Laboratory data

compound & method & heat capacity [J/(mol K)] \\
\hline
Mn (298 K) & experiment & 26 \\
Y & experiment & 27 \\
AlBr3 (298 K) & experiment & 102 \\
Nb (293 K) & experiment & 26 \\
MnO (298.15 K) & experiment & 45 \\
MoOF4 (298 K) & experiment & 127 \\
Ni3S2 (298 K) & experiment & 118 \\
BaSiO3 (296.17 K) & experiment & 90 \\
SiC (ceramic, α, sintered, 3.10 g/cm3) & experiment & 27 \\
NbC0.81 (ordered carbon vacancies, smoothed, 298.16 K) & experiment & 34 \\
V (mean over 0-100 C, 273 to 373 K) & experiment & 26 \\
CuO (298 K) & experiment & 43 \\
Tb (hexagonal close-packed, 273 K) & experiment & 27 \\
WB (298.16 K) & experiment & 34 \\
CuSO4 (273 to 293 K) & experiment & 101 \\
NiTe2 (CdI2 type, 298.15 K) & experiment & 76 \\
AgBr (Fm-3m) & experiment & 52 \\
NaCl (Fm-3m, halite, 293 K) & experiment & 49 \\
HgS (298 K) & experiment & 48 \\
Sn (273 K) & experiment & 27 \\
SiO2 (amorphous, fused silica, 323 K) & experiment & 46 \\
Pb (mean over 0 to 100 C, 273 to 373 K) & experiment & 26 \\
Ta (bcc, 293 K) & experiment & 26 \\
Os & experiment & 25 \\